Some typical values of the band gap are 0.23 eV for cobalt triantimonide, 0.2 eV for GeSbBiTe4, 2.25 eV for K6Sb12O18(SbS3)2 and 0 eV for ScCu.